Zinc oxide (ZnO) is characterized by a band gap of 3.35 eV. CZGSe's band gap is around 1.63 eV.